{"formula": "YH3 (hexagonal (hcp metal sublattice))", "source": "experimental", "pressure derivative of the bulk modulus": 5}
{"formula": "Mg (isothermal)", "source": "experimental", "pressure derivative of the bulk modulus": 4.8}